MnSi (298.15 K) by measurement -> heat capacity 45.93 J/(mol K)